{"formula": "CdS (F-43m, zincblende)", "source": "measured", "band gap [eV]": 2.4}
{"formula": "ZnS (direct, 19 K)", "source": "measured", "band gap [eV]": 3.8}
{"formula": "Hg3(NCN)2Cl2 (Pca21, direct, approximate value)", "source": "measured", "band gap [eV]": 3.1}
{"formula": "GaN (direct, 298 K)", "source": "measured", "band gap [eV]": 3.3}